Reported measurements

When Pb (at 405 nm) is measured, the extinction coefficient is 3.76.
Researchers measured Al (at 500 nm) and found that its extinction coefficient is 5.58.
Researchers measured InAs (at 632 nm, 298 K) and found that its extinction coefficient is 0.6.
When V (at 2.43 nm, near absorption edge, low-absorption side) is measured, the extinction coefficient is 0.00034.
When Be (at 4.4 nm) is measured, the extinction coefficient is 0.00148.
When GaAs (film, at 400 nm, evaporated layer) is measured, the extinction coefficient is 2.36.
When La2O3 (amorphous, film, at 250 nm) is measured, the extinction coefficient is 0.001.
Researchers measured NbSi2 (P6222, at 400 nm, C40, in the basal plane) and found that its extinction coefficient is 3.06.
Researchers measured SiO (amorphous, at 413.3 nm) and found that its extinction coefficient is 0.1211.
Researchers measured Al (film, at 578 nm, evaporated) and found that its extinction coefficient is 6.33.
Researchers measured Al (film, at 400 nm, evaporated opaque film) and found that its extinction coefficient is 4.45.
Researchers measured Pt (at 589 nm) and found that its extinction coefficient is 3.78.
When Ti (film, at 650 nm) is measured, the extinction coefficient is 3.65.
Researchers measured As2S3 (amorphous, at 488 nm, 298 K) and found that its extinction coefficient is 0.026.
Researchers measured PbSe (at 193 nm, 298 K) and found that its extinction coefficient is 0.8.
When Cu (film, at 450 nm) is measured, the extinction coefficient is 2.2.
Researchers measured InAs (at 666.6 nm) and found that its extinction coefficient is 0.554.
Researchers measured Au (at 4830 nm) and found that its extinction coefficient is 33.
Researchers measured In0.44Sn0.03O0.53 (amorphous, film, at 1120 nm, indium tin oxide, 200 nm thick, grown at room temperature in 10 mtorr oxygen) and found that its extinction coefficient is 0.016.
Researchers measured W (film, at 550 nm, indicative, varies with preparation) and found that its extinction coefficient is 2.487.
When Ag (at 580 nm) is measured, the extinction coefficient is 3.9335.
Researchers measured Hf (at 633 nm, along c) and found that its extinction coefficient is 2.63.
When SiO (amorphous, film, at 387.5 nm) is measured, the extinction coefficient is 0.1706.
When Si3N4 (amorphous, at 275.5 nm, noncrystalline) is measured, the extinction coefficient is 0.00022.